Reported measurements

By experiment, one obtains for La2CuO4 (shortest bond of Jahn-Teller distorted octahedron, for Cu-O) a bond length of 1.91 Å.

Measurements on V4O7 (paired V-V distance, for V-V) yield a bond length of 2.687 Å.